E_g(thallous bromide) = 2.68 eV. CaTl₃ has no band gap: it is a metal. Thallium lead iodide is a semiconductor whose band gap is 2.3 eV. What is the band gap of Tl₂Au₄S₃? It is approximately 1.63 eV.